{"formula": "CdS (bulk)", "source": "measured", "exciton binding energy [meV]": 28}